Measured properties

- FeOOH (ε, manganite type): unit cell (measured) a = 8.73 Å, b = 5.16 Å
- Ca2B6O11(H2O)5 (colemanite): unit cell (measured) a = 8.74 Å, b = 11.26 Å, c = 6.1 Å
- Sr2YIrO6 (double perovskite): unit cell (measured) a = 8.18 Å
- Hf (α, hP2, 298 K): unit cell (measured) a = 3.19 Å, c = 5.05 Å
- YBa2Cu3O6 (tetragonal, after catalytic use at low oxygen pressure, oxygen content estimated from cell): unit cell (measured) a = 3.86 Å
- TeO2 (powder, α (paratellurite)): unit cell (measured) a = 4.81 Å, c = 7.62 Å
- Ca0.5Th0.5AsO4 (I41/amd, zircon): unit cell (measured) a = 7.2 Å, c = 6.42 Å
- SrGa2S4 (powder, orthorhombic, doped with 6 mol% Eu2+): unit cell (measured) a = 20.86 Å, b = 20.51 Å
- Cu10Sn2S13 (tetragonal): unit cell (measured) a = 9.54 Å, c = 10.93 Å
- Mg3Si2O5(OH)4 (lizardite): unit cell (measured) a = 5.31 Å, b = 9.2 Å
- CdO (cubic): unit cell (measured) a = 4.7 Å
- Mg(BH4)2 (β, 298 K): unit cell (measured) a = 37.07 Å, b = 18.65 Å, c = 10.91 Å